Experimental results

[measured] Fe0.322Cr0.678: saturation moment per atom = 0.53 μB
[measured] Co (Fm-3m, film, fcc, interior of epitaxial film on Cu(001), surface and interface contributions separated, extrapolated to 0 K, 0 K): saturation moment per atom = 1.73 μB
[measured] Co (Im-3m, film, bcc, 8 nm film on GaAs(001)): saturation moment per atom = 1.7 μB
[measured] Co2MnGe (bulk): saturation moment per atom = 1.33 μB